As measured, ZnO (P63mc, zincite) is found to have an elastic constant C44 of 45 GPa.
ZnS (F-43m, cubic ZnS structure) was studied experimentally, and its elastic constant C44 equals 46 GPa.
V (cubic, 300 K) was studied experimentally, and its elastic constant C44 equals 43 GPa.
As measured, Gd is found to have an elastic constant C44 of 21 GPa.
As measured, Cr (77 K) is found to have an elastic constant C44 of 103 GPa.
As measured, Si is found to have an elastic constant C44 of 80 GPa.
As measured, Mg (hcp, lowest temperature with data) is found to have an elastic constant C44 of 18 GPa.
As measured, Al2O3 (sapphire, synthetic, 293 K) is found to have an elastic constant C44 of 147 GPa.